Laboratory data

Q: What bulk modulus has been measured for Pd80Si20 (amorphous, metallic glass, derived from measured elastic constants, 298 K)?
A: 182 GPa.

Q: What bulk modulus has been measured for Cr2AlC (MAX phase)?
A: 165 GPa.

Task: give the experimental result for Mg2SiO4 (Fd-3m, spinel).
Answer: bulk modulus 183 GPa

Task: give the experimental result for MgO.
Answer: bulk modulus 155 GPa

Q: What bulk modulus has been measured for ZnSe (polycrystal, 298 K)?
A: 59 GPa.

Task: give the experimental result for Mg (hexagonal, derived from measured stiffnesses, Voigt and Reuss averages equal, 80 K).
Answer: bulk modulus 37 GPa

Q: What bulk modulus has been measured for CeSn3 (Pm-3m, Cu3Au type)?
A: 54 GPa.

Q: What bulk modulus has been measured for Ca3Al2(SiO4)3 (grossular, from measured single-crystal elastic constants)?
A: 170 GPa.

Q: What bulk modulus has been measured for SiO2 (quartz)?
A: 37 GPa.

Q: What bulk modulus has been measured for KNiF3 (Pm-3m, cubic perovskite, adiabatic, from single-crystal elastic constants, 298 K)?
A: 85 GPa.

Q: What bulk modulus has been measured for Hg2I2 (tetragonal, adiabatic, Hill average of single-crystal elastic constants, 298 K)?
A: 20 GPa.

Task: give the experimental result for NaF (Fm-3m, NaCl structure, adiabatic, 298 K).
Answer: bulk modulus 46 GPa

Task: give the experimental result for S (orthorhombic).
Answer: bulk modulus 7.7 GPa

Q: What bulk modulus has been measured for FeCO3 (siderite, isotropic polycrystal average)?
A: 124 GPa.

Q: What bulk modulus has been measured for Fe0.613Co0.387 (pressure derivative assumed 4)?
A: 166 GPa.

Q: What bulk modulus has been measured for Cr2GeC (MAX phase)?
A: 182 GPa.